Experimental results

Researchers measured GaAs (doped 1e17-1e18 cm-3) and found that its hole mobility is 400 cm²/(V s).

When Si (4.5e+15 carriers per cm³, majority carriers, p-type Czochralski, compensated with B and P) is measured, the hole mobility is 271 cm²/(V s).

Researchers measured Cd0.9Zn0.1Te (high purity, 300 K) and found that its hole mobility is 120 cm²/(V s).

When Si (lightly doped, 300 K) is measured, the hole mobility is 500 cm²/(V s).

Researchers measured ZnO (film, 1.4e+17 carriers per cm³, p-type, Li-doped, sputtered on glass) and found that its hole mobility is 2.65 cm²/(V s).

When InSb (pulled, est. impurities 8e14 cm-3, 77 K) is measured, the hole mobility is 10200 cm²/(V s).

When Fe (Hall, 298 K) is measured, the hole mobility is 2.45 cm²/(V s).

Researchers measured ZnS (F-43m, sphalerite, 673 K) and found that its hole mobility is 5 cm²/(V s).

Researchers measured GaAs (F-43m, 1e+17 carriers per cm³, zincblende, approximate, doping about 1e17 cm-3, 300 K) and found that its hole mobility is 320 cm²/(V s).

When Ge (highest experimental value, Hall, 77 K) is measured, the hole mobility is 40000 cm²/(V s).

Researchers measured GaSb (film, undoped, MOVPE layer on GaAs substrate, Hall, 295 K) and found that its hole mobility is 610 cm²/(V s).

When GaN (film, 2e+16 carriers per cm³, Mg-doped p-type, electron-beam irradiated) is measured, the hole mobility is 8 cm²/(V s).